Laboratory data

- SiO2 (coesite, 298 K): elastic constant C46 (measured) 9.9 GPa
- SnF2 (monoclinic, Cartesian axes 1 along a, 2 along b, 293 K): elastic constant C46 (measured) 3.46 GPa
- NaAlSi2O6 (jadeite, 298 K): elastic constant C46 (measured) 13 GPa
- Na0.47Ca0.53Al1.53Si2.47O8 (plagioclase, twinned natural crystal, treated as monoclinic): elastic constant C46 (measured) -1.6 GPa